When SiO2 (α-tridymite) is measured, the formation enthalpy is -909 kJ/mol. When Li2NH (298 K) is measured, the formation enthalpy is -221 kJ/mol. When Ni2Ge is measured, the formation enthalpy is -111 kJ/mol. Researchers measured Nd2S3 (298 K) and found that its formation enthalpy is -1120 kJ/mol.